Measured properties

- MnBr2(H2O)4 (P21/c, cis, monoclinic, shorter of two Mn-Br distances, for Mn-Br): bond length (measured) 2.802 Å
- Rb (for Rb-Rb): bond length (measured) 4.85 Å
- Th2N2S (P-3m1, Ce2O2S type, for Th-S): bond length (measured) 3.01 Å
- NiO (for Ni-O): bond length (measured) 2.07 Å
- Fe90Zr10 (amorphous, for Fe-Zr, 298 K): bond length (measured) 2.75 Å
- Ag4P2S7 (C2/c, average, Ag(1) site, for Ag-S): bond length (measured) 2.62 Å
- Al4.5Si1.5O9.75 (Pbam, 3/2-mullite, octahedral Al1-O2, 2 bonds, average structure, for Al-O): bond length (measured) 1.943 Å
- K2Ba3(P2O7)2 (Pmn21, shortest P-O distance, for P-O, 296 K): bond length (measured) 1.502 Å
- VF3 (R-3c, for V-F): bond length (measured) 1.95 Å
- FeF2 (P42/mnm, C4, for Fe-F): bond length (measured) 2.12 Å
- Pd80Si20 (amorphous, for Pd-Pd): bond length (measured) 2.8 Å
- MgSiO3 (R-3, ilmenite-type, mean of six Si-O in SiO6 octahedron, for Si-O): bond length (measured) 1.799 Å
- LiH3(SeO3)2 (Pc, Li-O(5), for Li-O, 298 K): bond length (measured) 2.216 Å
- ZnTe (tetrahedral structure, zinc blende or wurtzite, for Zn-Te): bond length (measured) 2.642 Å
- PrBa2Cu3O7 (Pmmm, orthorhombic, Ba-O(1) bond, for Ba-O): bond length (measured) 2.779 Å
- Cs7O (P-6m2, mean, Cs coordinated by one O, for Cs-O): bond length (measured) 2.73 Å